Measured properties

Cu (298 K) | measured | resistivity 1.81 μΩ cm
Cs (bcc, 273 K) | measured | resistivity 18.8 μΩ cm
C (film, graphite, conductivity; from 25 um polyimide film heat-treated at 3000 C, in the basal plane) | measured | resistivity 50 μΩ cm
Pt0.908Ru0.092 (5 wt% Ru alloy, 293 K) | measured | resistivity 31.5 μΩ cm
Mn (α-Mn, 293.15 K) | measured | resistivity 144 μΩ cm
Au0.9Ga0.1 (polycrystal, annealed and quenched solid solution, 295 K) | measured | resistivity 21.79 μΩ cm
Na (bcc) | measured | resistivity 4.8 μΩ cm
Ir (Fm-3m, fcc, 298 K) | measured | resistivity 4.7 μΩ cm